- BrCN: melting point (experimental) 324 K
- P4O10 (hexagonal, under own vapour pressure, 3690 mm Hg): melting point (experimental) 693 K
- Mo (Im-3m, bcc): melting point (experimental) 2900 K
- PbS: melting point (experimental) 1390 K
- CdTe: melting point (experimental) 1360 K
- UO2 (distorted CaF2 type): melting point (experimental) 3140 K
- Cu2SnS3: melting point (experimental) 1110 K
- Sb2Te3: melting point (experimental) 892 K
- FeSb2 (incongruent, peritectic): melting point (experimental) 1020 K
- Cs2SO4 (I): melting point (experimental) 1280 K
- NH4AlCl4: melting point (experimental) 577 K
- TiO (s-B): melting point (experimental) 2020 K
- HfRe2 (P63/mmc, C14 Laves): melting point (experimental) 3430 K
- H2 (solid, orthohydrogen, at triple point): melting point (experimental) 14 K
- ReF6 (bcc): melting point (experimental) 292 K
- N2 (solid, at 0.1 MPa): melting point (experimental) 63 K
- Bi (trigonal): melting point (experimental) 545 K
- CaF2: melting point (experimental) 1690 K
- SnSe (congruent): melting point (experimental) 1150 K
- CdTe: melting point (experimental) 1370 K
- CuZn: melting point (experimental) 1150 K
- Ca(ClO3)2: melting point (experimental) 613 K
- VC0.75 (Fm-3m, B1 (NaCl)): melting point (experimental) 2920 K
- KOH (I): melting point (experimental) 673 K